Measured properties

- ZnLiAs (C1): unit cell (lab-measured) a = 5.94 Å
- GdMn2O5 (298 K): unit cell (lab-measured) a = 7.36 Å, b = 8.52 Å, c = 5.69 Å
- CsHgBr3 (E2_1 (perovskite type)): unit cell (lab-measured) a = 5.78 Å
- ScB2C2 (orthorhombic): unit cell (lab-measured) a = 5.175 Å, c = 3.44 Å
- LiCo0.5Ti0.5O2 (LiFeO2 structure): unit cell (lab-measured) a = 4.166 Å
- Rb3Fe2Se4: unit cell (lab-measured) a = 7.691 Å, b = 11.403 Å, c = 12.471 Å
- Ca2Co2O5 (orthorhombic, oxygen-vacancy-ordered perovskite): unit cell (lab-measured) a = 11.12 Å, b = 10.74 Å, c = 7.48 Å
- TbCo2.8Ga2.2 (HoNi2.6Ga2.4 type): unit cell (lab-measured) a = 8.828 Å, c = 4.064 Å
- Ag2Se (α, orthorhombic): unit cell (lab-measured) b = 7.062 Å
- Cu2Mg2(OH)6(CO3)(H2O)2 (callaghanite): unit cell (lab-measured) a = 10.06 Å, b = 11.8 Å, c = 8.24 Å
- Os2Be17 (P6/mmm, hexagonal): unit cell (lab-measured) a = 4.221 Å
- La2SnSe5 (tetragonal): unit cell (lab-measured) a = 6.15 Å, c = 8.73 Å
- GdMnO3 (orthorhombic): unit cell (lab-measured) a = 5.317 Å, b = 5.863 Å, c = 7.433 Å
- NdAlO3 (R-3c): unit cell (lab-measured) a = 5.322 Å, c = 12.916 Å
- Ti0.278Fe0.242Al0.480 (298 K): unit cell (lab-measured) a = 12.02 Å
- La2SrCu2O6: unit cell (lab-measured) a = 3.86 Å, c = 19.89 Å
- (NH4)2V6MoO19(H2O)12: unit cell (lab-measured) a = 9.62 Å, b = 16.25 Å, c = 6.24 Å
- KTeF5 (298 K): unit cell (lab-measured) a = 4.735 Å, b = 9.209 Å, c = 11.227 Å
- Ba0.98UO3 (powder, perovskite, pseudocubic cell, true symmetry orthorhombic): unit cell (lab-measured) a = 4.39 Å
- W5Si3 (tetragonal): unit cell (lab-measured) c = 4.94 Å
- PbFe12O19 (P63/mmc, magnetoplumbite): unit cell (lab-measured) a = 5.89 Å, c = 23.09 Å
- YAsO4 (tetragonal): unit cell (lab-measured) c = 6.282 Å
- AgCl (chlorargyrite): unit cell (lab-measured) a = 5.549 Å
- CeIr3Si2 (ErRh3Si2 type, 298 K): unit cell (lab-measured) a = 7.178 Å, b = 9.726 Å, c = 5.597 Å
- LiTaO3 (R-3c, trigonal): unit cell (lab-measured) a = 5.22 Å, c = 13.763 Å
- K2S (Fm-3m, fluorite): unit cell (lab-measured) a = 7.39 Å
- RhTe2.5 (Pa-3, pyrite): unit cell (lab-measured) a = 6.428 Å
- Am (β, fcc): unit cell (lab-measured) a = 4.894 Å
- LiScSi2O6 (clinopyroxene): unit cell (lab-measured) a = 9.803 Å, b = 8.958 Å, c = 5.351 Å
- TaMoN (P4/nmm, Z phase, filled θ-CuTi type): unit cell (lab-measured) a = 3.081 Å, c = 7.8 Å
- Tl2S (hexagonal-rhombohedral, CdI2-like, hexagonal axes, 27 formula units per cell): unit cell (lab-measured) a = 12.22 Å, c = 18.21 Å
- Tl2LiCrF6 (R-3m, 12L elpasolite, Cs2NaCrF6 type, metastable high-pressure form): unit cell (lab-measured) a = 5.915 Å, c = 28.78 Å